Measured properties

compound, source, piezoelectric coefficient e14 [C/m²]
GaAs, measured, 0.154
SiO2 (quartz), measured, -0.0406
"InP (cubic, magnitude only)", measured, 0.035
"InAs (F-43m, zincblende, 300 K)", measured, 0.045
InAs (magnitude), measured, 0.045
"ZnS (F-43m, zincblende)", measured, 0.147
GaAs (magnitude), measured, 0.16